Experimental results

Measurements on Tb (P63/mmc, hcp (A3), for Tb-Tb, 298 K) yield a bond length of 3.526 Å.

Measurements on Co(OH)Br (Pbca, β-Zn(OH)Cl type, shortest of several distances, for Co-Br) yield a bond length of 2.49 Å.

By experiment, one obtains for Yb4As3 (I-43d, powder, anti-Th3P4 type, for Yb-As) a bond length of 2.911 Å.

By experiment, one obtains for Cs2S6 (S(5)-S(6) bond in S6 chain, for S-S) a bond length of 2.03 Å.